Experimental results

composition, source, Curie temperature [°C]
"Cu0.226Ni0.774 (polycrystal, fcc, annealed and slowly cooled)", measured, 117
"Fe81Ga19 (Im-3m, polycrystal, A2)", measured, 713
"CuFe2O4 (ferrimagnetic Néel temperature, approximate)", measured, 455
"Ni (Fm-3m, fcc, about 99.8% pure, vacuum-melted)", measured, 360
Mn0.48Zn0.52Fe2O4 (ceramic), measured, 100
"Fe3O4 (magnetite, approximate)", measured, 578
"Y2.66Gd0.34Fe4.19Al0.67Mn0.09O12 (Ia-3d, ceramic, garnet, fluid energy milled, sintered 3 h)", measured, 184
Ba2Mn2Fe12O22, measured, 287
FeCr2S4, measured, -80
"BaFe11.5Cu0.333V0.167O19 (P63/mmc, ceramic, M-type hexagonal ferrite)", measured, 435
"NiFe2O4 (spinel, approximate)", measured, 570
"Mg1.3Fe1.4Sn0.3O4 (Fd-3m, spinel, slowly cooled)", measured, 79
"Fe2O3 (γ, approximate)", measured, 600
Cu0.3Fe2.7O4 (spinel), measured, 560
"Fe (purified, 0.05% impurities)", measured, 770
"Co0.905Ti0.095 (Fm-3m, α, fcc, solid solution at solubility limit)", measured, 870
"SrZn2Fe16O27 (P63/mmc, ceramic, W-type, small SrCO3 addition)", measured, 349